Reported measurements

## Ne (Fm-3m, fcc, low temperature)
Lab-measured results
unit cell: a = 4.464 Å

## SmFe0.9Co0.1AsO (P4/nmm, ZrCuSiAs type)
Lab-measured results
unit cell: a = 3.939 Å, c = 8.467 Å

## BaZnF4 (A21am setting, polar axis a)
Lab-measured results
unit cell: a = 5.841 Å, b = 14.563 Å, c = 4.206 Å

## La0.85Al0.15FeO3 (powder, orthorhombic perovskite)
Lab-measured results
unit cell: a = 5.557 Å, b = 7.849 Å, c = 5.558 Å